Laboratory data

composition, source, refractive index
"NiSO3(H2O)6 (R3, at 546 nm, hexagonal, green Hg light, along c)", measured, 1.509
"YVO4 (I41/amd, in the basal plane)", measured, 1.958
"Al2SiO5 (at 589 nm, kyanite, least principal value)", measured, 1.715
"SnO2 (film, sprayed film, nearly constant region short of the near-infrared plasma edge)", measured, 2
"LiNbO3 (at 1064.2 nm, lithium-rich, in the basal plane, 293 K)", measured, 2.2339
CaSO4 (visible region), measured, 1.57
"Y3Al5O12 (ceramic, at 680 nm, 1.0 at% Nd-doped, transparent ceramic)", measured, 1.829
Ge (infrared (2-20 micron region)), measured, 4
"KAlSiO4 (at 589 nm, kalsilite, hexagonal, least principal value)", measured, 1.539
"ZnCO3 (R-3c, at 656 nm, smithsonite, natural, about 1 wt% Fe, Mg, Ca oxides, in the basal plane)", measured, 1.843
"NaAlSi2O6 (at 589 nm, jadeite, mean index)", measured, 1.66
Cd (at 578 nm), measured, 1.8